Experimental results

Researchers measured Si (298 K) and found that its highest zone-centre phonon is 523 cm⁻¹.

Researchers measured AlN (P63mc, wurtzite, E1(LO), unstrained) and found that its highest zone-centre phonon is 910 cm⁻¹.

Researchers measured Na0.40K0.60TaO3 (perovskite, 80 K) and found that its highest zone-centre phonon is 849 cm⁻¹.

When ZnO (P63mc, wurtzite, E1(LO), bulk sample) is measured, the highest zone-centre phonon is 583 cm⁻¹.

When BN (hexagonal (hBN), E1u LO mode) is measured, the highest zone-centre phonon is 1610 cm⁻¹.

Researchers measured PbF2 (Fm-3m, fluorite, LO mode) and found that its highest zone-centre phonon is 337 cm⁻¹.

When K2PtBr4 is measured, the highest zone-centre phonon is 232 cm⁻¹.

Researchers measured Zr94Sc11Y1O206 (t' (tetragonal), highest Raman-active mode) and found that its highest zone-centre phonon is 634 cm⁻¹.

When PdO (P42/mmc, B1g, highest of Raman-active modes only) is measured, the highest zone-centre phonon is 651 cm⁻¹.

Researchers measured NaNO2 (B1 LO, asymmetric stretch, 298 K) and found that its highest zone-centre phonon is 1360 cm⁻¹.

When CuAlS2 (I-42d, LO, Γ5 mode, 298 K) is measured, the highest zone-centre phonon is 497 cm⁻¹.

When KTaO3 (LO4 mode, 12 K) is measured, the highest zone-centre phonon is 837 cm⁻¹.

Researchers measured GaN (P63mc, wurtzite, E1 (LO), 298 K) and found that its highest zone-centre phonon is 741 cm⁻¹.